Measured properties

composition, source, unit cell
PrNi9In2 (YNi9In2 type), lab-measured, "a = 8.275 Å, c = 4.871 Å"
"Gd2Fe3Si5 (P4/mnc, Sc2Fe3Si5 type)", lab-measured, "a = 10.47 Å, c = 5.513 Å"
HKMg2B12O16(OH)10(H2O)4 (kaliborite), lab-measured, "a = 18.53 Å, b = 8.43 Å, c = 14.67 Å"
Na5B(SO4)4, lab-measured, "a = 10.73 Å, b = 13.891 Å, c = 18.197 Å"
"PuRu2 (Fd-3m, MgCu2 type)", lab-measured, a = 7.476 Å
"LaCrO3 (powder, orthorhombic)", lab-measured, "a = 5.477 Å, b = 5.511 Å, c = 7.758 Å"
"Ca2As (I4/mmm, tetragonal)", lab-measured, "a = 4.63 Å, c = 15.56 Å"
"NiSe (film, primitive cubic, formed by annealing at 250 C)", lab-measured, a = 4.3 Å
DyNbO4 (M (monoclinic)), lab-measured, "a = 5.32 Å, b = 11 Å, c = 5.07 Å"
(NH4)2VF5(H2O) (cubic), lab-measured, a = 8.42 Å
N2H5Nd(SO4)2(H2O), lab-measured, "a = 10.951 Å, b = 9.554 Å, c = 15.762 Å"
Ge3Ni3Sm (I4/mmm), lab-measured, "a = 4.066 Å, c = 25.137 Å"
"Ni3P (I-4, Ni3P type, annealed at 850 °C, in Ni-P-Sn multiphase sample)", lab-measured, a = 8.956 Å
Pd3Sn (297 K), lab-measured, a = 3.968 Å
"KCoF3 (perovskite, cubic or pseudocubic cell)", lab-measured, a = 4.08 Å
"Rb2CdBi6Se11 (orthorhombic, 173 K)", lab-measured, "a = 12.385 Å, b = 23.839 Å, c = 4.112 Å"